Measured properties

When Cs0.7Na0.3AlSi2O6(H2O)0.3 (Ia-3d, pollucite) is measured, the density is 2.9 g/cm³. Researchers measured SmCl3(H2O)6 (P2/c) and found that its density is 2.4 g/cm³. Researchers measured FeS2 (pyrite, mean value for mineral) and found that its density is 4.9 g/cm³. When BN (F-43m, zincblende, theoretical density from lattice) is measured, the density is 3.5 g/cm³. Researchers measured Mg0.8Fe0.2SiO3 (enstatite (pyroxene)) and found that its density is 3.4 g/cm³. Researchers measured Ag5SbS4 (stephanite) and found that its density is 6.3 g/cm³. Researchers measured CsH (Fm-3m, rock-salt) and found that its density is 3.4 g/cm³. When FeS (troilite, hexagonal) is measured, the density is 4.7 g/cm³.